Measured properties

- AgBr (Fm-3m, NaCl structure, polaron mass): electron mass (measured) 0.29 m_e
- Ge (<111> valleys, transverse): electron mass (measured) 0.082 m_e
- ZnAs2 (monoclinic): electron mass (measured) 0.35 m_e
- ZnSe (zone-centre band edge, estimated for 0 K, 0 K): electron mass (measured) 0.16 m_e
- ZnTe (polaron mass, 1.5 K): electron mass (measured) 0.12 m_e
- Si (density-of-states, from measured longitudinal and transverse masses): electron mass (measured) 1.1 m_e
- AlSb (X valley, longitudinal, 298 K): electron mass (measured) 1 m_e
- Si (longitudinal, 4.2 K): electron mass (measured) 0.92 m_e